- Cu9TlS5 (298 K): formation enthalpy (lab-measured) -339.7 kJ/mol
- S (β (monoclinic), 298.15 K): formation enthalpy (lab-measured) 0.33 kJ/mol
- VF4: formation enthalpy (lab-measured) -1340 kJ/mol
- ZnSe (α, 298.15 K): formation enthalpy (lab-measured) -178.2 kJ/mol
- Tc2O7 (298.15 K): formation enthalpy (lab-measured) -1126.5 kJ/mol
- SiC (298 K): formation enthalpy (lab-measured) -66.2 kJ/mol
- Ag8SnSe6 (α, 298 K): formation enthalpy (lab-measured) -323.1 kJ/mol
- BaCl2 (α, 298.15 K): formation enthalpy (lab-measured) -858.6 kJ/mol